Values from experiment

When SmTaO4 (ceramic, monoclinic, 1173 K) is measured, the thermal conductivity is 1.3 W/(m K).

When CaSO4 (anhydrite, along b, 298 K) is measured, the thermal conductivity is 5.3 W/(m K).

When Pd0.603Ag0.397 is measured, the thermal conductivity is 29 W/(m K).

When Al2O3 (R-3c, corundum, along a) is measured, the thermal conductivity is 32 W/(m K).